## ZrPt3 (P63/mmc, D0_24)
Measured results
unit cell: a = 5.63 Å, c = 9.21 Å